Measured properties

By experiment, one obtains for N2H6(MoF6)2 (for Mo) an effective paramagnetic moment of 1.8 μB.
Measurements on Sm (metal, paramagnetic state, for Sm) yield an effective paramagnetic moment of 1.7 μB.
Measurements on HoCu2Ge2 (for Ho) yield an effective paramagnetic moment of 11 μB.
Measurements on CsTi(SO4)2(H2O)12 (for Ti, 300 K) yield an effective paramagnetic moment of 1.8 μB.
By experiment, one obtains for Sm2(SO4)3(H2O)8 (for Sm, 300 K) an effective paramagnetic moment of 1.6 μB.
By experiment, one obtains for KCrS2 (R-3m, α-NaFeO2 type, from Curie-Weiss law, for Cr) an effective paramagnetic moment of 4 μB.
By experiment, one obtains for Co (fcc, for Co) an effective paramagnetic moment of 3.1 μB.
Measurements on VBr2 (CdI2 type, for V) yield an effective paramagnetic moment of 4.1 μB.